Measured properties

By experiment, one obtains for Xe (fcc) a Debye temperature of 64 K. By experiment, one obtains for Ag (from specific heat at very low temperatures, calorimetric) a Debye temperature of 225 K. By experiment, one obtains for Gd (fit at T near theta/2, calorimetric) a Debye temperature of 160 K. By experiment, one obtains for KI (low-temperature limit, calorimetric) a Debye temperature of 132 K. By experiment, one obtains for Au (from room-temperature elastic constants, elastic, 298 K) a Debye temperature of 158 K. Measurements on Cd (from data between one third of the Debye temperature and the Debye temperature, resistivity) yield a Debye temperature of 130 K. Measurements on (Bi0.83Fe0.17)FeO3 (powder, perovskite-type, from fit of atomic displacement parameters, 10-650 K, diffraction) yield a Debye temperature of 288 K. By experiment, one obtains for Rh0.65Cu0.35 (Rh not removed from surface, calorimetric) a Debye temperature of 348 K. Measurements on Cd (from data between half the Debye temperature and the Debye temperature, calorimetric) yield a Debye temperature of 165 K. By experiment, one obtains for Sn (tetragonal (white)) a Debye temperature of 180 K. By experiment, one obtains for NaF (Fm-3m, rock salt, elastic) a Debye temperature of 474 K. By experiment, one obtains for Cs (from liquid-helium-range heat capacity, calorimetric) a Debye temperature of 38 K. By experiment, one obtains for Cr (high-temperature value, from about a third of theta to theta, resistivity) a Debye temperature of 485 K. By experiment, one obtains for Zn (hexagonal) a Debye temperature of 230 K. By experiment, one obtains for CaF2 (Fm-3m, fluorite) a Debye temperature of 470 K. By experiment, one obtains for CaMgSi2O6 (elastic, 298 K) a Debye temperature of 662 K. Measurements on ThNi4Al (polycrystal, calorimetric) yield a Debye temperature of 404 K. By experiment, one obtains for Be a Debye temperature of 1460 K. By experiment, one obtains for B (R-3m, β-rhombohedral, 100 K) a Debye temperature of 1220 K. Measurements on Pb (calorimetric) yield a Debye temperature of 88 K. By experiment, one obtains for LiCl (Fm-3m, rocksalt, low-temperature limit, calorimetric) a Debye temperature of 429 K. By experiment, one obtains for Cu (low-temperature value, T < theta/100, calorimetric) a Debye temperature of 343 K. By experiment, one obtains for Kr (solid, low-temperature limit, from T^3 law, calorimetric) a Debye temperature of 72 K. By experiment, one obtains for Pr (hexagonal, low-temperature value) a Debye temperature of 152 K.